Laboratory data

compound, source, Curie temperature [K]
Ba0.4La0.6CoO3, lab-measured, 208
Co2MnAl (full Heusler), lab-measured, 700
Fe2O3 (γ), lab-measured, 928
"Er (lower transition, antiferromagnetic above)", lab-measured, 20